Experimental results

By experiment, one obtains for MgO (slower vacancy species, probably O; purified Norton MgO, 1-MeV electron irradiation, edge-on loops) a vacancy migration energy of 1.95 eV.
Measurements on Cu (for Cu) yield a vacancy migration energy of 0.76 eV.